Values from experiment

Experiments find that MnFe0.89Ni0.06P0.51Si0.45B0.04 (P-62m, polycrystal, Fe2P type, first-order transition, in 1 T field) has a Curie temperature of 308 K.
Experiments find that Na5Co3F14 (powder) has a Curie temperature of 108 K.